Reported measurements

| formula | elastic constant C14 [GPa], measured |
|---|---|
| La3Ga5.5Nb0.5O14 (langanite) | 14.85 |